## PbO2
Experimental results
refractive index: 2.229

## Pb2As2O7 (orthorhombic)
Experimental results
refractive index: 2.03

## Ca2Al2.43Fe0.57Si3O12(OH) (at 589 nm, epidote, least principal value)
Experimental results
refractive index: 1.7228

## LiTaO3 (at 3390 nm, trigonal 3m, in the basal plane)
Experimental results
refractive index: 2.06

## SrTiO3 (at 560 nm, 293 K)
Experimental results
refractive index: 2.4254

## BaAl2Si3O10(H2O)4 (at 671 nm, edingtonite, least principal value)
Experimental results
refractive index: 1.5353

## CaSO4 (at 589 nm, β-anhydrite III, least principal value)
Experimental results
refractive index: 1.544

## Al2SiO5 (sillimanite, approximate average index)
Experimental results
refractive index: 1.66

## Al2O3 (film, at 632.8 nm)
Experimental results
refractive index: 1.676

## Ba0.25Sr0.75Nb2O6 (in the basal plane)
Experimental results
refractive index: 2.31

## NH4NO3 (at 550 nm, solid)
Experimental results
refractive index: 1.559

## Ca2Al2.895Fe0.105Si3O13H (Pnma, at 589 nm, zoisite, natural, minor impurities, greatest principal value)
Experimental results
refractive index: 1.7027

## LuAlO3 (perovskite, Ce-doped scintillator)
Experimental results
refractive index: 1.95

## HfO2 (film, at 800 nm, polycrystalline film)
Experimental results
refractive index: 2.028

## ZrO2 (film)
Experimental results
refractive index: 1.88

## HgO (yellow)
Experimental results
refractive index: 2.37